Table 8. Band-gap energy of some solids
Material	Eg (eV)
BeS	5.5
SrPd2Bi2	0